Researchers measured PrBa2Cu3O7 (Pr sublattice, for Pr) and found that its Néel temperature is 17 K. Researchers measured CsCoF3 and found that its Néel temperature is 8 K. Researchers measured CePd2Si2 (tetragonal, CeCu2Si2 structure) and found that its Néel temperature is 10 K. When Mn2.85Ga1.15 is measured, the Néel temperature is 460 K. Researchers measured Mn3.5Co0.5N (antiperovskite, ferrimagnetic to noncollinear antiferromagnetic) and found that its Néel temperature is 256 K. When Ca2PrRuO6 (double perovskite) is measured, the Néel temperature is 10 K. When MnGeO3 is measured, the Néel temperature is 10 K. When HoCo2Ge2 is measured, the Néel temperature is 8 K.